Reported measurements

According to lab measurements, B2O3 (amorphous, vitreous, 298 K) has a standard entropy of 77.8 J/(mol K). In the laboratory, NaI (298 K) shows a standard entropy of 98.5 J/(mol K). In the laboratory, MoSi2 (298 K) shows a standard entropy of 65.1 J/(mol K). According to lab measurements, UO3 (β, 298.15 K) has a standard entropy of 96.32 J/(mol K). According to lab measurements, Fe (Im-3m, α, 298 K) has a standard entropy of 27.3 J/(mol K). According to lab measurements, BaSO4 (298 K) has a standard entropy of 131.8 J/(mol K). According to lab measurements, I2 (298 K) has a standard entropy of 117 J/(mol K). In the laboratory, CaS (298 K) shows a standard entropy of 56 J/(mol K). In the laboratory, Ca3Fe2Si3O12 (andradite, 298 K) shows a standard entropy of 316.4 J/(mol K). In the laboratory, Na3UO4 (298.15 K) shows a standard entropy of 198.2 J/(mol K). In the laboratory, Al2O3 (α, corundum, 298.15 K) shows a standard entropy of 50.92 J/(mol K). According to lab measurements, Al2O3 (R-3c, α, 298 K) has a standard entropy of 50.49 J/(mol K). According to lab measurements, PbF2 has a standard entropy of 110 J/(mol K). According to lab measurements, Ba (Im-3m, bcc, 298.15 K) has a standard entropy of 62.42 J/(mol K). In the laboratory, Y2O3 (298 K) shows a standard entropy of 99.1 J/(mol K). According to lab measurements, FeS2 (marcasite, 298 K) has a standard entropy of 53.9 J/(mol K). According to lab measurements, Gd (P63/mmc, α, hcp, 298 K) has a standard entropy of 67.9 J/(mol K). According to lab measurements, FeS2 (Pa-3, pyrite, 298 K) has a standard entropy of 52.9 J/(mol K). According to lab measurements, As2O3 (claudetite, 298 K) has a standard entropy of 113.3 J/(mol K). In the laboratory, GdCl3(H2O)6 (monoclinic) shows a standard entropy of 392 J/(mol K). In the laboratory, S (Fddd, α (orthorhombic S8), 298 K) shows a standard entropy of 31.8 J/(mol K). According to lab measurements, CoSb2 (298 K) has a standard entropy of 120.3 J/(mol K). In the laboratory, ThS2 (Pnma, 298.15 K) shows a standard entropy of 96.2 J/(mol K). In the laboratory, SiO2 (α-quartz, 298.15 K) shows a standard entropy of 41.8 J/(mol K).